{"formula": "Mg1.8Fe0.2SiO4 (Fd-3m, ringwoodite, hydrous, about 1 wt% H2O, 298 K)", "source": "measured", "elastic constant C44 [GPa]": 112}
{"formula": "EuS (Fm-3m, NaCl type)", "source": "measured", "elastic constant C44 [GPa]": 27}
{"formula": "C (Fd-3m, diamond)", "source": "measured", "elastic constant C44 [GPa]": 577}
{"formula": "BaF2 (Fm-3m, fluorite)", "source": "measured", "elastic constant C44 [GPa]": 25}
{"formula": "SrO (Fm-3m, rock salt, 298 K)", "source": "measured", "elastic constant C44 [GPa]": 56}
{"formula": "KCl (195 K)", "source": "measured", "elastic constant C44 [GPa]": 6.4}
{"formula": "ZnS (cubic, adiabatic, 298 K)", "source": "measured", "elastic constant C44 [GPa]": 45}
{"formula": "BeO (P63mc, bromellite)", "source": "measured", "elastic constant C44 [GPa]": 148}